By experiment, one obtains for Cu (approximate) a density of 8.93 g/cm³. Measurements on VP yield a density of 4.993 g/cm³. By experiment, one obtains for GdN (theoretical density, cubic) a density of 9.1 g/cm³. By experiment, one obtains for Li3As (X-ray density) a density of 2.45 g/cm³. Measurements on AcFO (298 K) yield a density of 8.28 g/cm³. By experiment, one obtains for Ba2Si3O8 (orthorhombic) a density of 3.93 g/cm³. Measurements on CoSO4(H2O)7 (bieberite, given as specific gravity) yield a density of 1.948 g/cm³. By experiment, one obtains for Er3Al2 a density of 7.339 g/cm³. Measurements on Bi2Te3 (R-3m) yield a density of 7.8587 g/cm³. By experiment, one obtains for CaCO3 (specific gravity 60/60 F, 289 K) a density of 2.711 g/cm³. By experiment, one obtains for Mg (polycrystal, 99.9% purity, extruded, 0.02% porosity) a density of 1.7397 g/cm³. Measurements on Na3AlP2 (orthorhombic, calculated from X-ray cell) yield a density of 1.94 g/cm³. By experiment, one obtains for GaSb (F-43m, zincblende) a density of 5.613 g/cm³. Measurements on WC (P-6m2, α-WC) yield a density of 15.67 g/cm³. By experiment, one obtains for P4S10 (specific gravity at 17 C, 290 K) a density of 2.09 g/cm³. By experiment, one obtains for CoCO3 (rhombohedral, 298 K) a density of 4.2 g/cm³. By experiment, one obtains for PrTbPbSi2S8 (trigonal, calculated from lattice parameters) a density of 4.502 g/cm³. Measurements on SiO2 (silica filler) yield a density of 2.65 g/cm³. By experiment, one obtains for CoAs2 (safflorite, orthorhombic, mineral, specific gravity) a density of 7.2 g/cm³. By experiment, one obtains for As (trigonal, native mineral) a density of 5.7 g/cm³. Measurements on Gd yield a density of 7.94 g/cm³. By experiment, one obtains for Br2 (orthorhombic) a density of 4.1 g/cm³. Measurements on BeO (theoretical (pore-free) density) yield a density of 3.02 g/cm³. By experiment, one obtains for SmCrO3 (perovskite, from unit-cell volume) a density of 7.352 g/cm³.